Task: give the experimental result for SiC (ceramic, 97% dense, 1273 K).
Answer: thermal conductivity 35 W/(m K)